Values from experiment

By experiment, one obtains for CeSi1.85 a Curie temperature of 1 K.
By experiment, one obtains for La0.8Sr0.2MnO3 (film, perovskite, epitaxial PLD film on LaAlO3(100), measured in 5 kOe) a Curie temperature of 180 K.